Reported measurements

| composition | density [g/cm³], experimental |
|---|---|
| Al2Se3 (P63mc, wurtzite) | 3.9 |
| Al8FeMg3Si6 (P-62m, π, hexagonal) | 2.8 |
| Mn5Al2Si3O10(OH)8 (pennantite, calculated from unit cell) | 3.2 |
| B4C (natural boron isotopes) | 2.5 |
| SmB66 (cubic, theoretical density from lattice) | 2.7 |
| YbP | 7.9 |
| Ru (hexagonal, listed as specific gravity, 293 K) | 12 |
| Cu (initial density of shock-compression sample) | 8.9 |
| K2Ca2(SO4)3 (P213, calcium langbeinite, cubic, high-temperature phase, above 184 C) | 2.6 |
| TlOH (298 K) | 7.4 |
| Sn2.7Pb0.3Bi2Se6 (orthorhombic, calculated from X-ray cell) | 6.9 |
| V (293 K) | 6 |
| Ca2Fe2O5 | 4 |
| Li (99.8% 7Li isotope, 293 K) | 0.54 |
| Si (diamond, 293 K) | 2.3 |
| Fe0.953O (wüstite) | 5.7 |
| Ni3N | 7.9 |
| Ge5As2Te8 (trigonal) | 6.2 |
| Ca2Fe(PO4)2(OH)(H2O)1.5 (xanthoxenite, natural mineral, minor Mn and Mg substituting for Ca) | 3 |
| MnWO4 (P2/c, hübnerite, measured specific gravity) | 7.1 |
| Be3Al2Si6O18 (beryl, 298 K) | 2.7 |
| Na2B4O7(H2O)5 (tincalconite, artificial crystals) | 1.9 |
| Mn9Al2Si8O24(OH)8 (P-1, akatoreite) | 3.5 |
| Ba2Fe14O22 (Y-type hexaferrite) | 5.4 |